In the laboratory, AgI (P63mc, β, wurtzite, 300 K) shows a unit cell of a = 4.592 Å, c = 7.512 Å.
According to lab measurements, C (graphite, 293 K) has a unit cell of a = 2.456 Å, c = 6.696 Å.
In the laboratory, HgAl2Se4 shows a unit cell of a = 5.71 Å.
In the laboratory, Hf5Ge3 (P63/mcm, hexagonal) shows a unit cell of a = 7.9 Å.
According to lab measurements, AgI (Im-3m, α, 513 K) has a unit cell of a = 5.079 Å.
In the laboratory, SmCaAl3O7 (P-421m, powder, gehlenite type) shows a unit cell of a = 7.74 Å, c = 5.09 Å.
According to lab measurements, K2MoO4 (Na2SO4(I) type, high-temperature hexagonal phase) has a unit cell of a = 6.331 Å, c = 8.07 Å.
In the laboratory, Cs2S2O6 (P321, trigonal) shows a unit cell of a = 6.338 Å, c = 11.558 Å.
According to lab measurements, Mg2SnS4 (orthorhombic) has a unit cell of c = 6.16 Å.
According to lab measurements, K3(NH3)C60 (orthorhombic) has a unit cell of a = 14.971 Å, b = 14.895 Å, c = 13.687 Å.
According to lab measurements, GeO2 (P3121, α-quartz type, 299 K) has a unit cell of a = 4.987 Å, c = 5.652 Å.
In the laboratory, NaFe3Si8O20(OH)2(H2O)5 (tuperssuatsiaite) shows a unit cell of a = 13.729 Å, b = 18 Å, c = 4.828 Å.
According to lab measurements, Sr0.75Ba0.25Nb2O6 (P4bm, tetragonal tungsten bronze) has a unit cell of a = 12.458 Å, c = 3.928 Å.
In the laboratory, YCo12B6 (R-3m, SrNi12B6 type, 298 K) shows a unit cell of a = 9.435 Å.
According to lab measurements, Ni(CN)2 (tetragonal) has a unit cell of a = 6.83 Å, c = 3.19 Å.
According to lab measurements, CoRh2O4 (Fd-3m, spinel, quenched from 1073 K) has a unit cell of a = 8.501 Å.
According to lab measurements, CaNaPO4 (β-K2SO4 type) has a unit cell of a = 6.83 Å.
According to lab measurements, Rb2CrF6 (hexagonal) has a unit cell of a = 5.94 Å, c = 9.67 Å.
According to lab measurements, RbCl (Fm-3m, rock-salt) has a unit cell of a = 6.553 Å.
According to lab measurements, Bi2NiMnO6 (ceramic, monoclinic double perovskite, 298 K) has a unit cell of a = 9.465 Å, b = 5.423 Å, c = 9.543 Å.
According to lab measurements, Mg2CO3(OH)2(H2O)3 (artinite) has a unit cell of a = 16.56 Å, b = 3.15 Å, c = 6.22 Å.
In the laboratory, OsAsTe (arsenopyrite type, 298 K) shows a unit cell of b = 6.313 Å.
In the laboratory, CaB3O3(OH)5(H2O)4 (inyoite) shows a unit cell of a = 10.63 Å, b = 12.06 Å, c = 8.4 Å.
According to lab measurements, Gd3Os4Ge13 (Pm-3n, Pr3Rh4Sn13 type) has a unit cell of a = 9.024 Å.